When (NH4)2SbBr6 (I41/amd) is measured, the density is 3.461 g/cm³.
Researchers measured Nb2O5 (C2/c, B) and found that its density is 5.29 g/cm³.
When Os2Si3 (orthorhombic) is measured, the density is 11.15 g/cm³.
Researchers measured Be2SiO4 (phenacite) and found that its density is 2.98 g/cm³.
When MgNH4PO4(H2O)6 is measured, the density is 1.711 g/cm³.
When FeNH4(SO4)2 (295 K) is measured, the density is 2.49 g/cm³.
Researchers measured Ca5(PO4)3F (fluorapatite, synthetic, approximate value) and found that its density is 3.2 g/cm³.
When Pu (I4/mmm, delta-prime, extrapolated from higher temperatures, 723 K) is measured, the density is 16.07 g/cm³.
Researchers measured MgS (Fm-3m, calculated from X-ray cell) and found that its density is 2.66 g/cm³.
When SiO2 (seifertite) is measured, the density is 4.2949 g/cm³.
When CaBr2 (given as specific gravity) is measured, the density is 3.353 g/cm³.
Researchers measured EuCl3 (308 K) and found that its density is 4.471 g/cm³.
When HgSe is measured, the density is 8.266 g/cm³.
When LiF (cubic, 298 K) is measured, the density is 2.638 g/cm³.
When Ta (initial density of shock samples) is measured, the density is 16.654 g/cm³.
When TiO2 (P42/mnm, rutile, pigment, from specific gravity) is measured, the density is 4.2 g/cm³.
When NaAlSi3O8 (albite, from specific gravity) is measured, the density is 2.61 g/cm³.
When CdAl2S4 (I-4) is measured, the density is 3 g/cm³.
Researchers measured NaBePO4 (beryllonite) and found that its density is 2.85 g/cm³.
Researchers measured Ni0.49Mg0.43Fe0.08CO3 (gaspeite, calcite group) and found that its density is 3.71 g/cm³.
When InCl3 is measured, the density is 3.45 g/cm³.
When KH (Fm-3m, B1) is measured, the density is 1.47 g/cm³.
Researchers measured Zn4Si2O7(OH)2(H2O) (hemimorphite) and found that its density is 3.45 g/cm³.
Researchers measured AlCl3 (printed as specific gravity) and found that its density is 2.44 g/cm³.